[experimental] CsC60: Curie-Weiss temperature = -5 K
[experimental] UPdIn (P-62m, Fe2P type, Curie-Weiss fit above 100 K, along c): Curie-Weiss temperature = 34 K